Reported measurements

Ba3Ge2O4Te3 (trigonal, calculated from lattice parameters) by measurement -> density 5.366 g/cm³
Ba0.917Ca0.083TiO3 (ceramic, 298 K) by measurement -> density 5.55 g/cm³
Tb3Fe28.0Cr1.0H4.2 (C2/m, powder) by measurement -> density 7.931 g/cm³
Nb0.68Ti0.32 (300 K) by measurement -> density 7.3 g/cm³
MgO (1000 K) by measurement -> density 3.486 g/cm³
W2B5 by measurement -> density 12.79 g/cm³
NaF (Fm-3m, NaCl structure) by measurement -> density 2.802 g/cm³
CrO2 (tetragonal, 298 K) by measurement -> density 4.89 g/cm³